composition & method & formation enthalpy [kJ/mol] \\
\hline
Ca2Fe2O5 (298 K) & experiment & -2130.1 \\
MgZn2 (ε) & experiment & -32.7 \\
ZnO (298 K) & experiment & -350.2 \\
HBO2 (monoclinic) & experiment & -794 \\
MgSO3(H2O)3 (Pna21, 298 K) & experiment & -1931.8 \\
BaSO4 (298 K) & experiment & -1473 \\
LiF & experiment & -605 \\
CoS0.89 (298 K) & experiment & -94.558 \\
Ca3N2 (hexagonal) & experiment & -432 \\
Na2TeO4 & experiment & -1309 \\
Sr(BrO3)2(H2O) (monoclinic) & experiment & -1014 \\
Ti2O3 (rhombohedral, 298 K) & experiment & -1433.1 \\